Measured properties

By experiment, one obtains for Dy3Al2 (in the basal plane) a Curie-Weiss temperature of 20 K. Measurements on FeTiO3 (ilmenite) yield a Curie-Weiss temperature of 17 K. By experiment, one obtains for CeHg2 (P6/mmm, AlB2 type) a Curie-Weiss temperature of -33 K. By experiment, one obtains for EuS (Fm-3m, NaCl type) a Curie-Weiss temperature of 18 K. Measurements on MnSe (cubic) yield a Curie-Weiss temperature of -361 K. By experiment, one obtains for FeS (P63/mmc, NiAs type) a Curie-Weiss temperature of -857 K. By experiment, one obtains for CuVO3 (α) a Curie-Weiss temperature of -154 K. Measurements on CeRh3B2 yield a Curie-Weiss temperature of -373 K. Measurements on Li3Ni2SbO6 (C2/m, polycrystal, approximate, Curie-Weiss fit above 100 K) yield a Curie-Weiss temperature of 8 K. Measurements on NdS1.49 (1e+16 carriers per cm³) yield a Curie-Weiss temperature of -10 K. By experiment, one obtains for Co2TiGa (Fm-3m, L2_1) a Curie-Weiss temperature of 134 K. Measurements on (Ru0.25Rh0.75)0.99Fe0.01 (fcc, dilute Fe moments in Ru-Rh host) yield a Curie-Weiss temperature of -17 K. Measurements on UPd2Al3 (high-temperature Curie-Weiss fit, in the basal plane) yield a Curie-Weiss temperature of -40 K. Measurements on PrNi4B yield a Curie-Weiss temperature of 68 K. By experiment, one obtains for Nd (α, along c) a Curie-Weiss temperature of 0 K. By experiment, one obtains for Mn2O3 a Curie-Weiss temperature of -176 K. By experiment, one obtains for GdCo2B2 a Curie-Weiss temperature of 28 K. Measurements on CrSb yield a Curie-Weiss temperature of -550 K. By experiment, one obtains for CdCr2Se4 (Fd-3m, spinel) a Curie-Weiss temperature of 190 K. By experiment, one obtains for Co0.84Ni0.16Al (Curie-Weiss fit with temperature-independent term) a Curie-Weiss temperature of -79 K. By experiment, one obtains for LiNiO2 (slightly Ni-rich Li1-zNi1+zO2, z about 0.027; fit 50 K to room temperature) a Curie-Weiss temperature of 30 K. By experiment, one obtains for Ho (polycrystalline average) a Curie-Weiss temperature of 85 K. Measurements on HoAl1.92Ni0.08 yield a Curie-Weiss temperature of 39 K. Measurements on EuEr2S4 (Pnma, CaFe2O4 type) yield a Curie-Weiss temperature of -12 K.